Measured properties

By experiment, one obtains for Mn0.99CoGe1.01 (powder, TiNiSi type, 298 K) a unit cell of a = 5.947 Å, b = 3.822 Å, c = 7.046 Å.
By experiment, one obtains for Cd(MnO4)2(H2O)6 a unit cell of a = 13.91 Å, b = 8.04 Å, c = 5.34 Å.
By experiment, one obtains for Li2NiP2S6 a unit cell of a = 5.926 Å, c = 6.718 Å.
Measurements on HK4(VO)10(OH)4(PO4)7(H2O)11 (I41/a) yield a unit cell of a = 12.136 Å, c = 30.581 Å.
Measurements on Ag3Pb4Bi11Se22 (monoclinic) yield a unit cell of a = 13.853 Å, b = 4.211 Å, c = 19.721 Å.
By experiment, one obtains for BaAl3Si4N9 (monoclinic) a unit cell of b = 26.726 Å, c = 5.839 Å.
By experiment, one obtains for K3AlP2 (triclinic) a unit cell of a = 8.871 Å, b = 11.879 Å, c = 15.28 Å.
Measurements on PdO (P42/mmc, tetragonal, cooperite (PdS) type) yield a unit cell of a = 3.043 Å, c = 5.338 Å.
By experiment, one obtains for Se (hexagonal, A8, 299 K) a unit cell of a = 4.366 Å, c = 4.954 Å.
By experiment, one obtains for La2O2S (hexagonal) a unit cell of a = 4.04 Å.
By experiment, one obtains for Ni3GaSb (ε, hexagonal) a unit cell of c = 5.114 Å.
By experiment, one obtains for Y3Al5O12 (Ia-3d, powder, garnet, Ce-doped, annealed at 1473 K, crystalline component) a unit cell of a = 12.032 Å.
By experiment, one obtains for UO2 (fcc, below 31 K) a unit cell of a = 5.462 Å.
By experiment, one obtains for Ba2Be3O5 (orthorhombic) a unit cell of a = 7.4 Å, b = 9.4 Å, c = 19.4 Å.
Measurements on Tl4SnTe3 (tetragonal) yield a unit cell of c = 13.013 Å.
By experiment, one obtains for Ag2.7Sr6Sn4.3S16 (cubic) a unit cell of a = 14.364 Å.
By experiment, one obtains for AuHo (Pm-3m, CsCl type, 298 K) a unit cell of a = 3.541 Å.
Measurements on Cd0.2Zn0.8S (film, cubic, nanocrystalline, about 2 nm crystallites, single broad peak) yield a unit cell of a = 5.499 Å.
Measurements on Cs2Mo5O2(P2O7)3(P3O10) yield a unit cell of a = 14.395 Å, b = 15.6 Å, c = 6.457 Å.
By experiment, one obtains for La (Fm-3m, β, fcc) a unit cell of a = 5.296 Å.
Measurements on Na2CdGe2S6 (monoclinic) yield a unit cell of a = 7.304 Å.
By experiment, one obtains for Mg0.56Zn0.44O (film, cubic, on quartz substrate) a unit cell of a = 4.25 Å.
Measurements on Nd1.1FeCo3B4 (rare-earth sublattice subcell of composite structure, 298 K) yield a unit cell of c = 3.617 Å.
By experiment, one obtains for DyI3 (hexagonal) a unit cell of a = 7.488 Å, c = 20.833 Å.